## Al2O3 (R-3c, corundum, isotropic average, 298 K)
Experimental results
shear modulus: 163.2 GPa